Measured properties

| compound | superconducting temperature [K], measured |
|---|---|
| Nb3Ge (Pm-3n, film, A15, midpoint, sputtered film) | 21.55 |
| V3Si (Pm-3n, A15, irradiated by fast neutrons, 22.2e18 cm-2) | 7.4 |
| Nb3Si (A15, metastable, shock-synthesized from Ti3P phase) | 18 |
| Tc0.977Cr0.023 (hcp) | 6.97 |
| PdH | 9.62 |
| Nb (before oxygen addition) | 9.46 |
| Bi2Sr2CaCu2O8 (Bi-2212, overdoped, hole doping 0.225) | 62 |
| YBa2Cu3O7 (zero resistance, epitaxial film on SrTiO3) | 84 |
| YBa1.5La0.5Cu3O7.19 (tetragonal 1-2-3, zero resistance) | 26 |
| Zr3RhH5.5 (amorphous, made by hydriding amorphous Zr3Rh) | 1.21 |
| YBa2Cu3O6.6 (approximate value and oxygen content) | 60 |
| V0.5Ti0.4Mo0.1 (β, bcc) | 6.2 |
| HfOsP (C22 (Fe2P type)) | 6.1 |
| Y2Ba4Cu7O14 (Y-247, fully deoxygenated) | 25 |
| UPt3 | 0.43 |
| MgB2 (polycrystal, explosively consolidated at 1000 C from Mg and amorphous B, no post-sintering) | 38.5 |
| SrNi2P2 | 1.4 |
| Hg (rhombohedral (β in source)) | 4.15 |
| CaFe0.9Co0.1AsF (maximum Tc of the Co-doped series, x about 0.1) | 22 |
| Nb0.6Pd0.4 | 1.6 |
| RbC8 (stage 1 graphite intercalation compound) | 0.026 |
| Nb (zero field) | 9.46 |
| SmBaSrCu3O7 | 84 |
| Nb0.98O0.02 (oxygen in solid solution) | 7.33 |